Laboratory data

Experiment gives MgSO4(Na2SO4)3 (vanthoffite, monoclinic) a monoclinic angle β of 114 °.
Experiment gives Ti0.535Ni0.37Cu0.095 (film, monoclinic martensite) a monoclinic angle β of 97 °.
Experiments find that SiP2O7 (AIII, monoclinic) has a monoclinic angle β of 90 °.
Experiment gives Pu (β, monoclinic) a monoclinic angle β of 139 °.
Experiment gives Ce(HPO4)(PO4)0.5(OH)0.5 (powder, monoclinic cell) a monoclinic angle β of 92 °.
Experiments find that Cs2(RuCl4(H2O)(NO))Cl(H2O) has a monoclinic angle β of 104 °.